{"formula": "MoB2 (P6/mmm, AlB2 (C32) type, boron-deficient, near 70 at.% B)", "source": "lab-measured", "unit cell": "a = 3.05 Å"}
{"formula": "Ba0.97Eu0.03Lu2Si3O10 (powder, BaGd2Si3O10 type, 295 K)", "source": "lab-measured", "unit cell": "a = 5.35 Å, b = 12.12 Å, c = 6.78 Å"}